Laboratory data

| composition | heat of adsorption [kcal/mol], experimental |
|---|---|
| W ((100) face, initial heat, low coverage, for N2) | 78 |
| Rh ((111) face, bond energy relative to gaseous O atom, for O) | 87.5 |